Experimental results

CsCl (Pm-3m, CsCl structure, for Cs-Cl, 298 K) | measured | bond length 3.568 Å
HgO (within zig-zag chains, for Hg-O) | measured | bond length 2.05 Å
CuMgAl2 (δ-CuMgAl2 (oC16), for Cu-Mg) | measured | bond length 2.72 Å
Rb2AgI3 (Pnma, K2AgI3 type, bridging I, for Ag-I) | measured | bond length 2.881 Å
ZnS (tetrahedrally coordinated structure, for Zn-S) | measured | bond length 2.35 Å
FeCO3 (R-3c, calcite type, for C-O) | measured | bond length 1.287 Å
La0.5Ca0.5Mn0.95Cu0.05O3 (Pnma, powder, orthorhombic perovskite, mean of six octahedral bonds, nominal composition, for Mn-O, 300 K) | measured | bond length 1.9433 Å
TaS3 (P21/m, monoclinic, Ta II-S(1), cap, for Ta-S) | measured | bond length 2.747 Å